Measured properties

As measured, H (P63/mmc, β (hcp), below -259.34 °C) is found to have a unit cell of a = 3.776 Å, c = 6.162 Å.
As measured, CeOF (cubic) is found to have a unit cell of a = 5.703 Å.
CaZn2Ge2 (I4/mmm, ThCr2Si2 type) was studied experimentally, and its unit cell equals a = 4.21 Å, c = 10.85 Å.
As measured, Co(OH)1.5(NO3)0.5 (CdI2 type) is found to have a unit cell of a = 3.17 Å, c = 6.95 Å.
As measured, Fe0.885S (P63/mmc, pyrrhotite, defect niccolite type, 301 K) is found to have a unit cell of a = 3.44 Å, c = 5.709 Å.
Cs2Mo6Se6 (P63/m) was studied experimentally, and its unit cell equals a = 9.54 Å.
LiCoPO4 (olivine, Pmnb setting) was studied experimentally, and its unit cell equals a = 5.92 Å, b = 10.2 Å, c = 4.7 Å.
Na6Fe2(CO3)4(SO4) (Fd-3, ferrotychite) was studied experimentally, and its unit cell equals a = 13.962 Å.
BaLa0.1Fe11.9O19 (P63/mmc, powder, magnetoplumbite, 298 K) was studied experimentally, and its unit cell equals a = 5.895 Å, c = 23.208 Å.
As measured, Pd17Se15 (cubic) is found to have a unit cell of a = 10.606 Å.
BaNiYb2O5 was studied experimentally, and its unit cell equals a = 6.95 Å, b = 12.151 Å, c = 5.639 Å.
BaTa2O6 (P6/mmm, hexagonal) was studied experimentally, and its unit cell equals a = 21.14 Å, c = 3.917 Å.
CsC8 was studied experimentally, and its unit cell equals a = 4.95 Å.
As measured, Cu3SbS3 (high skinnerite (α), high-temperature phase, above 121 C) is found to have a unit cell of a = 7.81 Å, b = 10.25 Å, c = 6.59 Å.
Sn (semimetallic form) was studied experimentally, and its unit cell equals a = 6.493 Å.
Tl2GeTe3 (orthorhombic) was studied experimentally, and its unit cell equals a = 8.303 Å, b = 21.514 Å, c = 8.453 Å.
PdAl (Pm-3m, CsCl type (B2), high-temperature form) was studied experimentally, and its unit cell equals a = 3.046 Å.
MgFe2O4 (Fd-3m, ceramic, cubic spinel) was studied experimentally, and its unit cell equals a = 8.369 Å.
As measured, Y0.25Sc0.75CrB4 (298 K) is found to have a unit cell of a = 5.891 Å, b = 11.314 Å, c = 3.366 Å.
Zn5.5Ni1.5Ta2O12 (Fd-3m, spinel) was studied experimentally, and its unit cell equals a = 8.573 Å.
W2FeB2 (P4/mbm, U3Si2 type, high-temperature phase) was studied experimentally, and its unit cell equals a = 5.69 Å, c = 3.162 Å.
As measured, LaCl3(H2O)7 (monoclinic) is found to have a unit cell of a = 12.37 Å, b = 10.68 Å, c = 9.23 Å.
GaN (P63mc, wurtzite) was studied experimentally, and its unit cell equals a = 3.185 Å, c = 5.18 Å.
As measured, Ag6Hg0.897SiS5.897 (cubic) is found to have a unit cell of a = 10.505 Å.
As measured, Nb2AsC (P63/mmc) is found to have a unit cell of a = 3.31 Å, c = 11.9 Å.
As measured, KCrSe2 is found to have a unit cell of a = 3.798 Å.
Nd4GaSbS9 (orthorhombic) was studied experimentally, and its unit cell equals a = 13.759 Å, b = 14.113 Å, c = 14.3 Å.
As measured, Sc (P63/mmc, hexagonal close packed, average of several determinations, 298 K) is found to have a unit cell of a = 3.309 Å, c = 5.268 Å.
As measured, GeBi4Te7 (P-3m1, GeSb4Te7 type, trigonal) is found to have a unit cell of c = 24.11 Å.
Al2Si4O10(OH)2 (pyrophyllite, 2M1 mica type, monoclinic) was studied experimentally, and its unit cell equals a = 5.14 Å, b = 8.9 Å, c = 18.55 Å.
CaF2 (Fm-3m, fluorite) was studied experimentally, and its unit cell equals a = 5.45 Å.
As measured, CoNiSn (P63/mmc, NiAs type) is found to have a unit cell of a = 4.09 Å.